{"formula": "Cu2SnS3 (monoclinic)", "source": "measured", "unit cell": "b = 11.534 Å"}
{"formula": "SrNpF6 (LaF3 type, prepared from aqueous solution)", "source": "measured", "unit cell": "a = 7.093 Å, c = 7.242 Å"}
{"formula": "FeSiO3 (orthoferrosilite, enstatite type)", "source": "measured", "unit cell": "a = 9.08 Å, b = 18.431 Å, c = 5.238 Å"}
{"formula": "NH4ScF4 (P4/mmm, KAlF4 type)", "source": "measured", "unit cell": "a = 4.06 Å, c = 6.67 Å"}
{"formula": "GeSe0.825Te0.175 (cubic, 808 K)", "source": "measured", "unit cell": "a = 5.78 Å"}
{"formula": "LiCrS2 (P-3m1, ordered NiAs type)", "source": "measured", "unit cell": "c = 6.02 Å"}
{"formula": "Li3Sb (P63/mmc, Na3As type)", "source": "measured", "unit cell": "a = 4.7 Å, c = 8.31 Å"}
{"formula": "K2OsBr6 (Fm-3m, K2PtCl6 type (J1_1))", "source": "measured", "unit cell": "a = 10.32 Å"}
{"formula": "FeBr2 (P-3m1, CdI2 type)", "source": "measured", "unit cell": "c = 6.223 Å"}
{"formula": "Ni3P (I-4, Ni3P type, annealed at 700 C, multiphase sample)", "source": "measured", "unit cell": "a = 8.956 Å, c = 4.389 Å"}
{"formula": "(Ba0.3Sr0.2La0.5)2In2O5 (Pm-3m, ceramic, cubic perovskite, oxygen content 5+delta)", "source": "measured", "unit cell": "a = 4.14 Å"}
{"formula": "CaTiO3 (orthorhombic perovskite)", "source": "measured", "unit cell": "a = 5.381 Å, b = 7.645 Å, c = 5.443 Å"}
{"formula": "YbCdIn (P63/mmc, CaIn2 type)", "source": "measured", "unit cell": "a = 4.948 Å, c = 7.302 Å"}
{"formula": "FeNb0.8W0.2O4 (powder, wolframite)", "source": "measured", "unit cell": "b = 5.637 Å"}
{"formula": "Sr4Ta4O14", "source": "measured", "unit cell": "a = 3.94 Å, b = 27.15 Å, c = 5.692 Å"}
{"formula": "Ho2O3 (cubic)", "source": "measured", "unit cell": "a = 10.607 Å"}
{"formula": "NaGe (mP32)", "source": "measured", "unit cell": "a = 12.33 Å, b = 6.7 Å, c = 11.42 Å"}
{"formula": "AuZn8 (ε hP2)", "source": "measured", "unit cell": "a = 2.82 Å"}
{"formula": "VC (cubic)", "source": "measured", "unit cell": "a = 4.158 Å"}
{"formula": "K2Sr9Nb20O60 (tetragonal potassium tungsten bronze)", "source": "measured", "unit cell": "a = 12.414 Å, c = 7.832 Å"}
{"formula": "Ni(OH)2 (P-3m1, brucite type)", "source": "measured", "unit cell": "a = 3.126 Å"}
{"formula": "Tl2Ba2CuO6 (orthorhombic, A2aa setting)", "source": "measured", "unit cell": "a = 5.468 Å, b = 5.472 Å, c = 23.238 Å"}
{"formula": "Ca3(BO3)2 (R-3c)", "source": "measured", "unit cell": "a = 8.64 Å, c = 11.85 Å"}
{"formula": "VC (cubic carbide)", "source": "measured", "unit cell": "a = 4.169 Å"}